formula & method & static permittivity \\
\hline
Bi0.7Na0.3Ti0.6Ni0.2Zr0.2O3 (film, perovskite, at 100 kHz, 2% Mn-doped, relaxor film on LaNiO3/Ni foil, 298 K) & experiment & 394 \\
(K0.48Na0.52)0.96Li0.04Nb0.85Ta0.15O3 (ceramic, perovskite, at 10 kHz) & experiment & 465 \\
Al2O3 (ceramic, 99.9% pure, translucent, at 1 MHz, 298 K) & experiment & 10.1 \\
Ba36Ca2Y15Ta19O108 (ceramic, at 9.56 GHz) & experiment & 30.4 \\
ZrO2 (monoclinic) & experiment & 22 \\
NH4H2PO4 (45° Z-cut, along c) & experiment & 14 \\
TiO2 (ceramic, at 6 GHz, commercial titania ceramic) & experiment & 96 \\
CaMgSi2O6 (C2/c, diopside, at 1 MHz) & experiment & 8.6 \\
SrTiO3 (bulk, at 10 GHz, approximate, 77 K) & experiment & 2200 \\
BeO (ceramic, at 1 MHz, 99.5% pure, 298 K) & experiment & 6.8 \\
H2O (P63/mmc, ice Ih, 273 K) & experiment & 94 \\
SrDy0.5Nb0.5O3 (ceramic, microwave frequency) & experiment & 33 \\
YbBa2ZrO5.5 (Fm-3m, at 1 MHz) & experiment & 33 \\
C (Fd-3m, diamond, low frequency (e.g. 60 Hz or 1 kHz)) & experiment & 5.7 \\
Ba10Mg0.25Ta7.9O30 (ceramic, at microwave frequency) & experiment & 28.2 \\
TiO2 (P42/mnm, powder, rutile, natural red rutile, high frequency) & experiment & 117 \\
LiNbO3 (trigonal (3m), unclamped, in the basal plane) & experiment & 84 \\
SnS (orthorhombic, distorted NaCl) & experiment & 32 \\
ZnS (eps11, unclamped, at 10 kHz, 298 K) & experiment & 8.37 \\
Ca0.5La0.5Zn0.25Ti0.75O3 (ceramic, perovskite solid solution, at microwave frequencies) & experiment & 50 \\
BaTiO3 (tetragonal, from polariton slope extrapolated to zero frequency, along c, 298 K) & experiment & 38 \\
Li2MoO4 (ceramic, microwave frequency, densified at room temperature, not fully dense) & experiment & 5.1 \\
Pb(Zn0.3067Nb0.6133Ti0.08)O3 (rhombohedral perovskite, constant stress, poled along measurement direction, along [001]) & experiment & 4200 \\
Ba4Nd8.3333ErTi18O54 (ceramic, at microwave frequency) & experiment & 79.5 \\